By experiment, one obtains for AgYTe2 (trigonal, CuScS2 type) a unit cell of a = 4.323 Å, c = 7.03 Å.